Task: give the experimental result for MoSi2.
Answer: linear thermal expansion coefficient 8.91 10⁻⁶/K

Q: What linear thermal expansion coefficient has been measured for Ti (500 K)?
A: 9.8 10⁻⁶/K.

Task: give the experimental result for Al2O3 (ceramic, typical value).
Answer: linear thermal expansion coefficient 7.4 10⁻⁶/K

Q: What linear thermal expansion coefficient has been measured for In0.998Pb0.002 (in the basal plane, 250 K)?
A: 49.2 10⁻⁶/K.

Task: give the experimental result for W (293 K).
Answer: linear thermal expansion coefficient 4.36 10⁻⁶/K

Task: give the experimental result for TaSi2 (298 K).
Answer: linear thermal expansion coefficient 8.8 10⁻⁶/K

Task: give the experimental result for Zr (α, in the basal plane, 873 K).
Answer: linear thermal expansion coefficient 6.945 10⁻⁶/K

Task: give the experimental result for CsCl (Pm-3m, B2, 303 to 348 K).
Answer: linear thermal expansion coefficient 49.5 10⁻⁶/K